Reported measurements

Researchers measured Ge (Fd-3m, diamond, density-of-states, total of all valleys, 298 K) and found that its electron mass is 0.56 m_e.
When InSb is measured, the electron mass is 0.016 m_e.
When InSb (F-43m, sphalerite) is measured, the electron mass is 0.013 m_e.
When GaAs (lower (central) valley) is measured, the electron mass is 0.068 m_e.
Researchers measured Si (density-of-states, including all equivalent valleys, 300 K) and found that its electron mass is 1.1 m_e.
Researchers measured CdTe (zincblende, 300 K) and found that its electron mass is 0.11 m_e.
When Si (density-of-states) is measured, the electron mass is 0.33 m_e.
Researchers measured SnO2 (film, 1.8e+20 carriers per cm³, F-doped, 0.65% F:Sn, optical mass, 298 K) and found that its electron mass is 0.28 m_e.
When Bi12SiO20 (I23) is measured, the electron mass is 14 m_e.
When SiC (4H, in basal plane, along M-K) is measured, the electron mass is 0.31 m_e.
Researchers measured SiC (P63mc, 6H, average perpendicular to c, in the basal plane, 300 K) and found that its electron mass is 0.42 m_e.
When SnO2 (P42/mnm, rutile, along c) is measured, the electron mass is 0.23 m_e.
When InSb (300 K) is measured, the electron mass is 0.012 m_e.
When GaAs (lowest conduction band valley) is measured, the electron mass is 0.07 m_e.
When PbSe (halite, density-of-states) is measured, the electron mass is 0.3 m_e.
When Cd3P2 (cyclotron mass, B perpendicular to fourfold axis) is measured, the electron mass is 0.049 m_e.
When Si (density-of-states, including all equivalent conduction band minima, 300 K) is measured, the electron mass is 1.1 m_e.
When Ge (density-of-states) is measured, the electron mass is 0.55 m_e.
Researchers measured GaSb (F-43m, sphalerite, zone-centre minimum, 1 to 30 K) and found that its electron mass is 0.041 m_e.
When Ge (heavily As-doped n-type) is measured, the electron mass is 0.15 m_e.
Researchers measured ZnO (polaron mass, magnetic field perpendicular to c) and found that its electron mass is 0.34 m_e.
Researchers measured Si (conductivity mass, average over principal components) and found that its electron mass is 0.26 m_e.
When Pb0.865Sn0.135Te (Fm-3m, NaCl structure, L-point valley, band-edge mass, longitudinal) is measured, the electron mass is 0.17 m_e.
When SiC (P63mc, 4H, 300 K) is measured, the electron mass is 0.36 m_e.
When AlSb (F-43m, zinc blende, density-of-states) is measured, the electron mass is 1.2 m_e.
When PbS (Fm-3m, rock-salt, band edge, L point, transverse) is measured, the electron mass is 0.08 m_e.
Researchers measured GaSb (F-43m, zincblende, 300 K) and found that its electron mass is 0.044 m_e.
When SiC (R3m, 15R, n-type, N-doped 6e16 cm-3, in the basal plane, 298 K) is measured, the electron mass is 0.25 m_e.
Researchers measured Ge (L valley, longitudinal, 298 K) and found that its electron mass is 1.6 m_e.
When PbTe (band edge, transverse) is measured, the electron mass is 0.024 m_e.
Researchers measured Hg0.8Cd0.2Te (F-43m, zincblende) and found that its electron mass is 0.007 m_e.
Researchers measured GaN0.005As0.995 (film, undoped epilayer, free-to-bound transitions, 30 K) and found that its electron mass is 0.14 m_e.